| formula | unit cell, measured |
|---|---|
| Mo2C (hexagonal, carbide formed in Fe-4.12Mo-0.95C (wt%) steel quenched from 1198 K) | a = 3 Å, c = 4.71 Å |
| K3Co(NO2)6 (Fm-3) | a = 10.48 Å |
| PrFeO3 (powder, orthorhombic perovskite, Pbnm setting) | a = 5.478 Å, b = 5.569 Å, c = 7.78 Å |
| NaHSO4(H2O) (matteuccite) | a = 8.213 Å, b = 7.812 Å, c = 7.805 Å |
| Ge2Sb2Te5 (powder, metastable cubic) | a = 6.025 Å |
| Ti1.7P (orthorhombic) | a = 7.438 Å, b = 9.752 Å, c = 6.505 Å |
| Na3HP2O6(H2O)9 | a = 26.96 Å, b = 6 Å, c = 9.26 Å |
| Mn (P4132, β, high-temperature phase, above 710 C) | a = 6.315 Å |
| AlN | a = 3.104 Å, c = 4.965 Å |
| SrCrO4 (monazite type) | a = 7.065 Å, b = 7.375 Å, c = 6.741 Å |
| PbBi2Nb2O9 (tetragonal perovskite-type subcell) | a = 3.88 Å |
| PtGa2 (Fm-3m, fluorite, 298 K) | a = 5.92 Å |
| Cd4SiS6 (monoclinic) | b = 7.041 Å |
| Ag1.7Pb1.05Mn1.45Sb5.80S12 (uchucchacuaite, orthorhombic) | a = 13 Å, b = 19.45 Å, c = 4.34 Å |
| HoK(PO3)4 (type III) | c = 7.24 Å |
| DyAl3Cl12 (P3112, trigonal) | a = 10.492 Å, c = 15.636 Å |
| Na6Be2Al2Si16O39(OH)2(H2O)1.5 (leifite) | a = 14.352 Å, c = 4.852 Å |
| CuS (P63/mmc, covelline) | a = 3.81 Å, c = 16.4 Å |
| Pr3Co13B2 (P6/mmm, 298 K) | c = 10.853 Å |
| La0.7Ca0.15MnO3 (orthorhombic perovskite, 298 K) | a = 5.484 Å, b = 5.502 Å, c = 7.754 Å |
| ZrS2 | c = 5.819 Å |
| WB (I41/amd, Bg) | a = 3.12 Å, c = 16.93 Å |
| Na3PrF7 (I4/mmm, tetragonal) | a = 5.44 Å, c = 10.81 Å |
| La0.67Ba0.33Mn0.8Ni0.2O3 (ceramic, orthorhombic perovskite) | a = 5.48 Å, b = 7.76 Å, c = 5.53 Å |